Measured properties

composition & method & activation energy of diffusion [kJ/mol] \\
\hline
Th (dilute, below 1970 K, for N) & experiment & 94 \\